Experimental results

When W (297 K) is measured, the density is 19.257 g/cm³. Researchers measured Y2O3 (calculated theoretical (pore-free) density) and found that its density is 5.03 g/cm³. Researchers measured ZrC (theoretical density) and found that its density is 6.56 g/cm³. When MgSO4(H2O)6 (C2/c, hexahydrite, monoclinic, calculated from measured cell) is measured, the density is 1.745 g/cm³. When SiO2 (amorphous, fused silica, 298 K) is measured, the density is 2.21 g/cm³. When CoS (powder, described as amorphous powder) is measured, the density is 5.45 g/cm³. Researchers measured K0.5Na0.5NbO3 (ceramic, theoretical density reference value) and found that its density is 4.51 g/cm³. Researchers measured Al2O3 (polycrystal, α, FP fibre, typical value, printed as relative density) and found that its density is 3.9 g/cm³.